In the laboratory, Al (rolled, 298 K) shows a longitudinal speed of sound of 6420 m/s.

In the laboratory, Al2O3 (ceramic, spark plasma sintered, about 99% dense) shows a longitudinal speed of sound of 10623 m/s.

According to lab measurements, InAs0.91Sb0.09 (F-43m, zinc-blende, from longitudinal threshold on (100) surface, along [011], 298 K) has a longitudinal speed of sound of 4179 m/s.

According to lab measurements, NaCN (Fm-3m, cubic, NaCl type (NaCN I), along [100], 413 K) has a longitudinal speed of sound of 4049 m/s.

In the laboratory, LiNbO3 (along a) shows a longitudinal speed of sound of 6560 m/s.

According to lab measurements, Gd9.33(SiO4)6O2 (P63/m, oxyapatite) has a longitudinal speed of sound of 5714 m/s.

In the laboratory, KAl3Si3O10(OH)2 (muscovite, average velocity for the mineral) shows a longitudinal speed of sound of 5800 m/s.

According to lab measurements, AlN (ceramic) has a longitudinal speed of sound of 10500 m/s.

According to lab measurements, K0.8Na0.2NbO3 (orthorhombic, poled along [001]C, multidomain, gives c33D, along [001], 298 K) has a longitudinal speed of sound of 7700 m/s.

According to lab measurements, Al has a longitudinal speed of sound of 6526 m/s.

In the laboratory, Sb2Te3 (bulk reference value) shows a longitudinal speed of sound of 2900 m/s.

In the laboratory, Mo (Im-3m, bcc) shows a longitudinal speed of sound of 6250 m/s.

According to lab measurements, C (Fd-3m, diamond, along [111]) has a longitudinal speed of sound of 18620 m/s.

According to lab measurements, Zn4Si2O7(OH)2(H2O) (hemimorphite, near a-b plane; along = direction cosines, along [-0.735,0.678,0.015], 298 K) has a longitudinal speed of sound of 5871 m/s.

According to lab measurements, Zn4Si2O7(OH)2(H2O) (hemimorphite, near b-c plane; along = direction cosines, along [0.022,-0.500,0.866], 298 K) has a longitudinal speed of sound of 5524 m/s.

In the laboratory, KAl3Si3O10(OH)2 (muscovite, average over directions) shows a longitudinal speed of sound of 5800 m/s.